compound, source, melting point [°C]
"U3Si2 (P4/mbm, tetragonal, congruent)", measured, 1665
XeOF4(SbF5)2, measured, 70
TaC, measured, 3830
"Tb3Ga5O12 (Ia-3d, garnet)", measured, 1725
BaF2 (cubic), measured, 1368
"Ba3BiB3O9 (melting endotherm; liquidus higher, at 865 C)", measured, 827
"B2O3 (Cmc21, B2O3-II, orthorhombic, metastable high-pressure phase at ambient pressure)", measured, 525
"Tb (β, bcc)", measured, 1356
TbS, measured, 1967
"CrB2 (P6/mmm, AlB2 type)", measured, 2200
(NH4)2Mn(SO4)2(H2O)6 (incongruent), measured, 59
BrF3 (solid), measured, 9
"SnCl2(H2O)2 (monoclinic, incongruent, decomposes on melting)", measured, 37.7
KCNO, measured, 310
SnNi9Te13 (incongruent), measured, 850
Na2S2O3(H2O)5 (nominally incongruent), measured, 48